## V (body-centered cubic, 296 to 1173 K)
Measured results
linear thermal expansion coefficient: 10.41 10⁻⁶/K

## LiInS2 (along b, 293 K)
Measured results
linear thermal expansion coefficient: 16.4 10⁻⁶/K

## CaCl2 (300 to 463 K)
Measured results
linear thermal expansion coefficient: 22.3 10⁻⁶/K

## GdB6 (298 K)
Measured results
linear thermal expansion coefficient: 5.88 10⁻⁶/K